Measured properties

[measured] OsS2 (298 K): optical gap = 2.0 eV
[measured] LaH3 (film, absorption edge, hydrogen-deficient trihydride (H slightly below 3)): optical gap = 1.9 eV
[measured] Nd2S3 (I-43d, γ, Th3P4-defect structure, approximate value, optical absorption): optical gap = 3.0 eV
[measured] SnS2 (film, hexagonal, direct, sulphurised at 500 C, optical absorption): optical gap = 2.45 eV
[measured] Zn0.99Ga0.01O (film, 1 at.% Ga-doped ZnO target, degenerate n-type, Tauc plot): optical gap = 3.55 eV
[measured] TiO2 (P42/mnm, film, rutile, direct Tauc plot, 1.4 um chemical bath film, 40 h deposition, Tauc plot): optical gap = 3.07 eV
[measured] Fe2O3 (film, α (hematite), 2% Cr-doped, spray pyrolysis, start of Au-ion irradiation series): optical gap = 1.99 eV
[measured] In2S3 (γ, Sb-doped, absorption, 300 K): optical gap = 1.44 eV
[measured] As2S3 (amorphous, approximate, 298 K): optical gap = 2.39 eV
[measured] HfO2 (film, ion-beam sputtered, deposition run 1 of 9, spectrophotometry): optical gap = 4.97 eV
[measured] GeTe (amorphous): optical gap = 0.7 eV
[measured] Fe2O3 (powder, α, indirect, Kubelka-Munk plot, micrometre-sized polyhedra, UV-vis diffuse reflectance): optical gap = 2.23 eV
[measured] CaTaO2N (powder, diffuse reflectance onset): optical gap = 2.4 eV
[measured] Cu5Sn2S7 (film, slight Cu2-xS impurity, Tauc plot, 298 K): optical gap = 1.45 eV
[measured] CeRu4P12 (Im-3, filled skutterudite, optical): optical gap = 0.2 eV
[measured] SrCuO2: optical gap = 1.8 eV
[measured] ZnO (film, direct, 1% Al-doped, grown in Ar, vacuum annealed, Tauc plot): optical gap = 3.32 eV
[measured] Cd0.93Hg0.07Te (film, electrodeposited, annealed at 300 C, optical absorption): optical gap = 1.32 eV
[measured] Mg0.16Zn0.84O (P63mc, film, wurtzite, direct, film on quartz, transmission, 298 K): optical gap = 3.6 eV
[measured] HgGa2Se4 (I-4, if absorption edge analysed as direct, unpolarized optical absorption): optical gap = 1.95 eV
[measured] ZnO (P63mc, film, wurtzite, undoped, diffuse reflectance): optical gap = 3.22 eV
[measured] SrCu2O2 (film, 6.1e+17 carriers per cm³, K-doped, p-type, 298 K): optical gap = 3.3 eV
[measured] Cu3N (Pm-3m, anti-ReO3, UV-vis absorption): optical gap = 1.92 eV
[measured] CdP2 (optical measurements): optical gap = 2.0 eV